Values from experiment

formula	static permittivity (measured)
Si (at 120-400 GHz, 300 K)	11.68
BeO (ceramic, at 1 MHz)	6.8
(Bi0.5Na0.5)0.94Ba0.06TiO3 (film, tetragonally distorted perovskite, doped with 0.5 mol% MnO2, epitaxial film, at 1 MHz, zero bias, along [001])	395
ZnTe	10.38
KSr2Nb5O15 (unclamped, along c)	1000
BeAl2O4 (along a, 298 K)	9.4
Ba0.6Sr0.4(Zn0.3333Nb0.6667)O3 (ceramic, microwave frequency)	46
CdS (labelled cubic but constants have hexagonal symmetry, along c, 298 K)	10.3